Values from experiment

Task: give the experimental result for La0.8Sr0.2MnO3 (tracer diffusion coefficient D*, for O, 973 K).
Answer: diffusion coefficient 3.1e-16 cm²/s

Q: What diffusion coefficient has been measured for Ge (for Mg, 1173 K)?
A: 8e-09 cm²/s.

Q: What diffusion coefficient has been measured for Si (for Au, 973 K)?
A: 2e-08 cm²/s.

Q: What diffusion coefficient has been measured for Pu (0.56 at% Mg, for Mg, 748 K)?
A: 1.13e-10 cm²/s.

Q: What diffusion coefficient has been measured for Pd (for H, 300 K)?
A: 3.6e-07 cm²/s.

Q: What diffusion coefficient has been measured for Ti0.8673Zr0.1327 (bcc, impurity diffusion, for Mo, 1473 K)?
A: 1.26e-08 cm²/s.

Task: give the experimental result for Pb (initial concentration 1 at% Cd, for Cd, 440 K).
Answer: diffusion coefficient 4.6e-11 cm²/s

Task: give the experimental result for PbSe (film, epitaxial film, atomic hydrogen, for H, 344 K).
Answer: diffusion coefficient 1e-13 cm²/s

Task: give the experimental result for SiO2 (amorphous, for H2O, 573 K).
Answer: diffusion coefficient 1.1e-13 cm²/s

Q: What diffusion coefficient has been measured for Ni (for H, 438 K)?
A: 1.05e-07 cm²/s.

Q: What diffusion coefficient has been measured for Cu2S (for Se, 844 K)?
A: 1.1e-10 cm²/s.

Q: What diffusion coefficient has been measured for SiO2 (amorphous, film, phosphorus-implanted, 30 keV, 3e15 cm-2, approximate value, for P, 1373 K)?
A: 3e-16 cm²/s.

Task: give the experimental result for Fe0.6Ni0.4 (self-diffusion (tracer) coefficient in homogeneous alloy, for Ni, 1473 K).
Answer: diffusion coefficient 1.08e-10 cm²/s

Q: What diffusion coefficient has been measured for NaCl (approximate, read from Arrhenius plot, for Na, 1000 K)?
A: 4.5e-09 cm²/s.

Q: What diffusion coefficient has been measured for Fe (ferrite, for Si, 1708 K)?
A: 1.1e-07 cm²/s.

Q: What diffusion coefficient has been measured for NaAlSi2O6(H2O) (analcite, for Na, 630 K)?
A: 1.31e-09 cm²/s.